It takes 4.7 eV to lift an electron across the band gap of SrLiAl₃N₄.

How wide is the band gap in cadmium aluminum sulfide (CdAl₂S₄)? It's around 4.2 eV.